Experimental results

By experiment, one obtains for Zn (600 K) a thermal conductivity of 1.1 W/(cm K).

By experiment, one obtains for Mg0.85Ni0.15O (ceramic, solid solution, corrected to zero porosity, 1272.2 K) a thermal conductivity of 0.04 W/(cm K).